composition	melting point (experimental) [°C]
Si (cubic)	1412
Ta4ZrC5 (solid solution 4TaC-ZrC)	3931
Si	1410
TiAl (γ, maximum melting temperature of γ phase, from phase diagram)	1452
ThS	2335
BaGdF5 (cubic, congruent)	1072
CuIn3Te5 (F-43m, sphalerite)	772
BiBr3	215
Mg(NO3)2(H2O)6 (P21/c)	90
CdIn2Te4 (incongruent, peritectic)	785
KVCl3	946
TiAl (P4/mmm, γ, L1_0, approximate)	1450
W	3427
N3S3Cl3	162.5
SrO (freezing point)	2599
Ti3B4 (orthorhombic, incongruent, peritectic)	2200
OsPu	1499
ZrW2O8 (incongruent)	1257
Yb	825
SrZrO3	2750
KHSO4 (approximate)	200
KNO2	438
Pb2SiO4	743
Nd2S3	2200